[experimental] Bi2S3 (Pnma, bismuthinite, red light, greatest principal value): reflectance = 49 %
[experimental] Bi (at 589 nm, trigonal): reflectance = 69 %
[experimental] Ag (at 190.2 nm, 295 K): reflectance = 24 %
[experimental] Ge (at 500 nm, crystalline, typical value, 298 K): reflectance = 49 %